Measured properties

According to lab measurements, Mg2SiO4 (forsterite) has a density of 3220 kg/m³.

According to lab measurements, CoI2(H2O)6 (298 K) has a density of 2900 kg/m³.

In the laboratory, Re (polycrystal, 100 K) shows a density of 21100 kg/m³.

In the laboratory, Zn shows a density of 7140 kg/m³.

In the laboratory, Sb (293 K) shows a density of 6690 kg/m³.

In the laboratory, C (film, diamond, nanocrystalline) shows a density of 3510 kg/m³.

In the laboratory, Au (293 K) shows a density of 19300 kg/m³.

In the laboratory, Si3N4 (amorphous, film, PECVD film, 497 nm thick) shows a density of 2500 kg/m³.

In the laboratory, Fe2O3 (R-3c, hematite, 293 K) shows a density of 5200 kg/m³.

In the laboratory, FeOOH (goethite) shows a density of 4260 kg/m³.

According to lab measurements, Pb (99.94 wt% purity) has a density of 11400 kg/m³.

According to lab measurements, Li2O (298 K) has a density of 2010 kg/m³.

In the laboratory, Zn (rolled, approximate) shows a density of 7180 kg/m³.

According to lab measurements, Ag2SO4 (302 K) has a density of 5450 kg/m³.

According to lab measurements, Mo2C (hexagonal) has a density of 9180 kg/m³.

According to lab measurements, Cu (electrolytic, pure, 273.15 K) has a density of 8900 kg/m³.

In the laboratory, Cu0.694Al0.275Ni0.031 shows a density of 7150 kg/m³.

In the laboratory, UN shows a density of 14300 kg/m³.

In the laboratory, S (typical approximate value) shows a density of 2000 kg/m³.

According to lab measurements, Al (600 K) has a density of 2640 kg/m³.

In the laboratory, ZrO2 (P42/nmc, tetragonal, calculated from the unit cell) shows a density of 6100 kg/m³.

In the laboratory, CaHPO4(H2O)2 (289 K) shows a density of 2310 kg/m³.

According to lab measurements, Ce2O2S has a density of 5990 kg/m³.

According to lab measurements, Al0.1CoCrFeNi (fcc) has a density of 7950 kg/m³.

In the laboratory, Mo (>99% pure) shows a density of 10200 kg/m³.

In the laboratory, Cu (polycrystal, rolled) shows a density of 8930 kg/m³.

According to lab measurements, ThO2 (2000 K) has a density of 9510 kg/m³.

In the laboratory, Ni (polycrystal, commercial purity) shows a density of 8900 kg/m³.

In the laboratory, Mg6Si4O10(OH)8 (P63cm, antigorite) shows a density of 2560 kg/m³.

According to lab measurements, GaP (cubic -43m) has a density of 4130 kg/m³.

According to lab measurements, Pt0.747Ir0.253 (annealed, composition converted from wt%, 273.15 K) has a density of 21700 kg/m³.

According to lab measurements, HIO3 (orthorhombic 222) has a density of 4630 kg/m³.